{"formula": "Y1.52Gd0.86Yb0.62Fe4.11Ga0.89O12 (film)", "source": "measured", "saturation magnetisation [T]": 0.015}
{"formula": "Co61.6Gd8.9Mo14.0Ar15.5 (amorphous, film, ferrimagnetic, RF bias sputtered, 298 K)", "source": "measured", "saturation magnetisation [T]": 0.05}
{"formula": "Fe80.5Ga8.8Al10.7 (slow cooled from 1000 C)", "source": "measured", "saturation magnetisation [T]": 1.5}
{"formula": "Eu1.2Lu1.8Ga0.5Fe4.5O12 (Ia-3d, film, garnet)", "source": "measured", "saturation magnetisation [T]": 0.0769}
{"formula": "SrFe12O19 (hexagonal)", "source": "measured", "saturation magnetisation [T]": 0.465}
{"formula": "CrO2 (298 K)", "source": "measured", "saturation magnetisation [T]": 0.647}
{"formula": "Fe2O3 (powder, gamma, equiaxed particles)", "source": "measured", "saturation magnetisation [T]": 0.471}
{"formula": "Mn4N (cubic, 298 K)", "source": "measured", "saturation magnetisation [T]": 0.23}
{"formula": "KCr(SO4)2(H2O)12 (paramagnetic saturation in high field, approximate, 1 K)", "source": "measured", "saturation magnetisation [T]": 0.0754}
{"formula": "NiFe2O4 (Fd-3m, spinel, 0 K)", "source": "measured", "saturation magnetisation [T]": 0.377}
{"formula": "Er3Fe4.3Ga0.7O12 (film)", "source": "measured", "saturation magnetisation [T]": 0.0132}
{"formula": "Fe74Si16Al10 (bcc)", "source": "measured", "saturation magnetisation [T]": 1.2}
{"formula": "Fe2O3 (powder, γ, spinel)", "source": "measured", "saturation magnetisation [T]": 0.427}
{"formula": "BaFe12O19 (hexagonal ferrite, 298 K)", "source": "measured", "saturation magnetisation [T]": 0.48}
{"formula": "SrAl0.8Fe11O19 (P63/mmc, M-type hexaferrite)", "source": "measured", "saturation magnetisation [T]": 0.243}
{"formula": "Co95.2Ta3.6Zr1.2 (amorphous, film, approximate)", "source": "measured", "saturation magnetisation [T]": 1.5}
{"formula": "MnGa (P4/mmm, L1_0)", "source": "measured", "saturation magnetisation [T]": 0.78}
{"formula": "Ni47Co3Mn35.5In14.5 (polycrystal, annealed ribbon, 100 K)", "source": "measured", "saturation magnetisation [T]": 0.872}
{"formula": "Y3Fe4GaO12 (garnet)", "source": "measured", "saturation magnetisation [T]": 0.0452}
{"formula": "Fe0.879Si0.121 (polycrystal, Fe-6.5 wt% Si, rapidly quenched)", "source": "measured", "saturation magnetisation [T]": 1.8}
{"formula": "Fe0.942Si0.058 (polycrystal, saturation flux density, grain-oriented sheet)", "source": "measured", "saturation magnetisation [T]": 2.01}
{"formula": "Fe2O3 (γ, approximate value)", "source": "measured", "saturation magnetisation [T]": 0.465}
{"formula": "Y3Fe5O12 (garnet, 0 K)", "source": "measured", "saturation magnetisation [T]": 0.246}
{"formula": "PrFeO3 (orthorhombic distorted perovskite, weak ferromagnetism of canted antiferromagnet, along c)", "source": "measured", "saturation magnetisation [T]": 0.00709}
{"formula": "Fe3C (293 K)", "source": "measured", "saturation magnetisation [T]": 1.24}
{"formula": "Y1.77Gd1.2Dy0.03Fe5O12 (polycrystal, garnet, 298 K)", "source": "measured", "saturation magnetisation [T]": 0.107}
{"formula": "Ba4Zn1.4Co0.6Fe36O60 (polycrystal, U-type hexaferrite)", "source": "measured", "saturation magnetisation [T]": 0.3327}
{"formula": "Ba4Zn1.2Co0.8Fe36O60 (polycrystal, U-type hexaferrite)", "source": "measured", "saturation magnetisation [T]": 0.3427}
{"formula": "Ni0.8051Fe0.1587Mo0.0159Cr0.0203", "source": "measured", "saturation magnetisation [T]": 0.75}
{"formula": "FeCoNiAl0.2Si0.2 (as-cast, arc-melted)", "source": "measured", "saturation magnetisation [T]": 1.15}
{"formula": "Fe0.7Co0.3 (30% Co, 298 K)", "source": "measured", "saturation magnetisation [T]": 2.45}
{"formula": "Mn3Ge (I4/mmm, film, D0_22, sputtered film on SrTiO3 (001), 300 K)", "source": "measured", "saturation magnetisation [T]": 0.0917}